Table 7. Band gap of some solids
Material	Eg (eV)
Ca₅Mg₄(VO₄)₆	2.59
K₃Ta₃Si₂O₁₃	4.1
CeOs₄P₁₂	0.3
B₂LuOs	0
Mo₃Os	0
OsP₄	0.4